CsO2 (298 K) by measurement -> formation enthalpy -289.73 kJ/mol
MoF5 (monoclinic, 298 K) by measurement -> formation enthalpy -1387.4 kJ/mol
Fe2B by measurement -> formation enthalpy -71 kJ/mol
BaCl2(H2O) (298.15 K) by measurement -> formation enthalpy -1164 kJ/mol
Na2B6O10 by measurement -> formation enthalpy -4580.6 kJ/mol
Ag2S (298 K) by measurement -> formation enthalpy -33 kJ/mol
ScN (298.15 K) by measurement -> formation enthalpy -313.8 kJ/mol
Na3Sb (hexagonal, 298 K) by measurement -> formation enthalpy -227 kJ/mol
InBr3 (298 K) by measurement -> formation enthalpy -406.3 kJ/mol
ZnP2 (tetragonal, 298 K) by measurement -> formation enthalpy -101.7 kJ/mol
ZrSiO4 (298 K) by measurement -> formation enthalpy -2023.8 kJ/mol
HIO3 (298 K) by measurement -> formation enthalpy -231.8 kJ/mol
GeI2 (298 K) by measurement -> formation enthalpy -92 kJ/mol
VO2 (298 K) by measurement -> formation enthalpy -738 kJ/mol
U3O8 (orthorhombic, 298 K) by measurement -> formation enthalpy -3574.8 kJ/mol
Be2SiO4 (298 K) by measurement -> formation enthalpy -2159 kJ/mol
CuCl2(H2O)2 (orthorhombic) by measurement -> formation enthalpy -819 kJ/mol
FeBr2(NH3) (298 K) by measurement -> formation enthalpy -381.1 kJ/mol
W2N by measurement -> formation enthalpy -71.9 kJ/mol
N2H5ClO4 (solid, 298 K) by measurement -> formation enthalpy -178 kJ/mol
FeSiO3 (ferrosilite, 298.15 K) by measurement -> formation enthalpy -1195.2 kJ/mol
CdO (298 K) by measurement -> formation enthalpy -256.1 kJ/mol
KCN (298 K) by measurement -> formation enthalpy -113 kJ/mol
V6O13 by measurement -> formation enthalpy -4455 kJ/mol